Measured properties

According to lab measurements, BeO (hexagonal) has a standard entropy of 3.4 cal/(mol K).
According to lab measurements, CoSi2 (Fm-3m, CaF2 type, 298 K) has a standard entropy of 15 cal/(mol K).
In the laboratory, K3AlF6 (298 K) shows a standard entropy of 68 cal/(mol K).
According to lab measurements, P (white (α), 298 K) has a standard entropy of 9.8 cal/(mol K).
According to lab measurements, Fe (298 K) has a standard entropy of 6.7 cal/(mol K).
In the laboratory, NdCl3(H2O)6 (heat capacity extrapolated from below about 260 K to 298 K, 298 K) shows a standard entropy of 100 cal/(mol K).
In the laboratory, CoCl2 (CdCl2 type, 298 K) shows a standard entropy of 26 cal/(mol K).
According to lab measurements, KF (298 K) has a standard entropy of 16 cal/(mol K).
In the laboratory, NbC0.825 (S(298.15 K) - S(0 K), zero-point entropy not included, 298.15 K) shows a standard entropy of 7.9 cal/(mol K).
In the laboratory, CdCl2(NH3)2 (298 K) shows a standard entropy of 51 cal/(mol K).
According to lab measurements, VO2 (α, 298 K) has a standard entropy of 12 cal/(mol K).
According to lab measurements, YbC2 (298.15 K) has a standard entropy of 19 cal/(mol K).
In the laboratory, HgCl2 (298 K) shows a standard entropy of 34 cal/(mol K).
According to lab measurements, ZrC0.96 (S(298.15 K) - S(0 K), zero-point entropy not included, 298.15 K) has a standard entropy of 7.9 cal/(mol K).
In the laboratory, La (SOL-A, 298 K) shows a standard entropy of 14 cal/(mol K).
According to lab measurements, MgSO4(H2O)1 (crystalline, 298 K) has a standard entropy of 30 cal/(mol K).
According to lab measurements, CaB6 (298 K) has a standard entropy of 18 cal/(mol K).
In the laboratory, VI2 (P-3m1, CdI2 type, 298 K) shows a standard entropy of 32 cal/(mol K).
According to lab measurements, Nd2(SO4)3(H2O)8 (298 K) has a standard entropy of 161 cal/(mol K).
In the laboratory, FeSi2.33 (α-lebauite, 298 K) shows a standard entropy of 17 cal/(mol K).
In the laboratory, HfC0.968 (S298 - S0, without zero-point entropy, 298 K) shows a standard entropy of 9.4 cal/(mol K).
In the laboratory, Al2O3(H2O)3 (298 K) shows a standard entropy of 34 cal/(mol K).
According to lab measurements, B (crystalline, 298 K) has a standard entropy of 1.4 cal/(mol K).
According to lab measurements, HgSe (298 K) has a standard entropy of 22 cal/(mol K).